Laboratory data

Q: What saturation moment per atom has been measured for Sr1.85Nd0.15FeMoO6 (I4/m, polycrystal, tetragonal double perovskite, 5 K)?
A: 0.31 μB.

Q: What saturation moment per atom has been measured for Pt0.898Co0.102?
A: 0.34 μB.

Task: give the experimental result for Mn1.8Cr0.4Ti0.8O4 (Fd-3m, spinel, approximate value, 4.2 K).
Answer: saturation moment per atom 0.13 μB

Q: What saturation moment per atom has been measured for Y2PrFe5O12 (Ia-3d, garnet, low temperature)?
A: 0.28 μB.

Task: give the experimental result for Co.
Answer: saturation moment per atom 1.7 μB

Q: What saturation moment per atom has been measured for Zn0.95Ti0.05O (film)?
A: 0.013 μB.

Q: What saturation moment per atom has been measured for Co2MnGe (Fm-3m, L2_1)?
A: 1.3 μB.

Task: give the experimental result for Co (from saturation magnetisation at 0 K, 0 K).
Answer: saturation moment per atom 1.7 μB

Task: give the experimental result for NiFe2O4 (inverse spinel, 0 K).
Answer: saturation moment per atom 0.34 μB